Values from experiment

composition	activation energy of ionic conduction (lab-measured) [eV]
Ag2S (polycrystal, α, ionic part, from conductivity times T, for Ag, 453 to 573 K)	0.11
LiN3 (powder, pressed powder, 363 to 443 K)	0.53
LiH (Fm-3m, rock-salt, cation-vacancy migration, approximate value, for Li)	0.53
NaCl (extrinsic, low-temperature range, 643 to 833 K)	0.88
Ce0.887Y0.113O1.9435 (ceramic, from Arrhenius fit of sigma*T, for O)	0.87
TlBr (polycrystal, from fit of sigma, 448 to 568 K)	0.8
ThO2 (extrinsic, trivalent cation impurities, for O)	0.9
NaAl11O17 (β-alumina, for Na)	0.14
Th0.93Ca0.07O1.93 (ceramic, fluorite, total conductivity in air, below 1100 C, for O)	1.2
Ag2SO4 (powder, α, pressed powder, 703 to 873 K)	0.7
RbBr	2
LiI (Fm-3m, for Li)	0.43
Li7P3S11 (glass-ceramic, for Li)	0.18
AgAsS2 (amorphous, bulk glass, dark, for Ag)	0.6
PbZr0.53Ti0.47O3 (ceramic, bulk grains, attributed to oxygen vacancies, for O)	1.1
KTiOAsO4 (flux grown, for K, along c)	0.5